Laboratory data

composition	defect level below the conduction band (measured) [eV]
SiC (6H, R center, for silicon vacancy complex)	1.27
Ge (second (double) acceptor, -/2- transition, substitutional, for Ni)	0.3